Laboratory data

According to lab measurements, SiC (P63mc, at 467 nm, 6H, in the basal plane) has a refractive index of 2.7074.

In the laboratory, Na (at 589 nm) shows a refractive index of 0.048.

In the laboratory, CaB2Si2O8 (at 589 nm, danburite, greatest principal value) shows a refractive index of 1.636.

In the laboratory, ZnTe (film, at 1500 nm) shows a refractive index of 2.79.

According to lab measurements, Au (film, at 4830 nm, electrolytically deposited) has a refractive index of 1.83.

In the laboratory, Na6Te(MoO4)6(H2O)22 (at 589 nm, least principal value) shows a refractive index of 1.577.

In the laboratory, Cu2ZnSnS4 (at 400 nm, 300 K) shows a refractive index of 2.715.

In the laboratory, Be3Al2Si6O18 (at 589 nm, beryl, along c, 298 K) shows a refractive index of 1.575.

According to lab measurements, Ga0.27In0.73P0.40As0.60 (F-43m, at 1300 nm, zincblende) has a refractive index of 3.52.

According to lab measurements, GaSe (at 632.8 nm, in the basal plane) has a refractive index of 2.993.

According to lab measurements, KH2PO4 (at 630 nm, along c, 298 K) has a refractive index of 1.47.

According to lab measurements, Ga (film, at 580 nm, thin solid film) has a refractive index of 1.5585.

According to lab measurements, Co(ClO4)2(H2O)6 (at 589 nm, pseudo-hexagonal, along c) has a refractive index of 1.48.

In the laboratory, Na2CO3(H2O)10 (at 589 nm, greatest principal value, 298 K) shows a refractive index of 1.44.

According to lab measurements, Na3Ir(SO3)3(NH3)3(H2O)6 (at 589 nm, along c) has a refractive index of 1.546.

In the laboratory, Al(OH)3 (at 589 nm, gibbsite, least principal value) shows a refractive index of 1.568.

According to lab measurements, SiO2 (amorphous, at 365 nm, fused quartz, Homosil/Herasil/Infrasil) has a refractive index of 1.4746.

In the laboratory, BeAl2O4 (at 589 nm, chrysoberyl, yellow gem, middle principal value) shows a refractive index of 1.747.

According to lab measurements, NaF (at microwave frequency, not optical) has a refractive index of 2.3.

In the laboratory, Al5(PO4)3SO4(OH)4(H2O)4 (at 589 nm, kribergite, single value) shows a refractive index of 1.484.

According to lab measurements, K0.005Na0.195Ca0.8Al1.8Si2.2O8 (at 589 nm, plagioclase, heat-treated, after heat treatment, least principal value) has a refractive index of 1.5671.

According to lab measurements, C (Fd-3m, diamond, mid-infrared) has a refractive index of 2.4.

According to lab measurements, Si2O3 (film, at 1000 nm) has a refractive index of 1.55.

According to lab measurements, MgSiO3 (Pbca, at 589 nm, orthopyroxene, greatest principal value) has a refractive index of 1.658.

According to lab measurements, Ca3Al2O6 (Pa-3, at 589 nm, cubic) has a refractive index of 1.71.

According to lab measurements, CaB2Si2O8 (at 589 nm, danburite, single listed index) has a refractive index of 1.633.

In the laboratory, ZnSiAs2 (at 10000 nm, along c, 298 K) shows a refractive index of 3.2074.

In the laboratory, CsI (at 420 nm, Na-doped) shows a refractive index of 1.84.

In the laboratory, KI (at 10020 nm, 298 K) shows a refractive index of 1.6201.

According to lab measurements, YbF3 (at 589 nm, middle principal value) has a refractive index of 1.575.

In the laboratory, Cu (at 191.6 nm) shows a refractive index of 0.95.

In the laboratory, Al0.83In0.17N (film, at 480 nm, relative to GaN index of 2.41) shows a refractive index of 2.25.